SnTaS2 is metallic, so its band gap is 0 eV.

Sn3O4 is a semiconductor with a band gap of around 2.9 eV.

The band gap in GeSnS3 amounts to approximately 2.23 eV.

E_g(SnBr2) = 3.4 eV.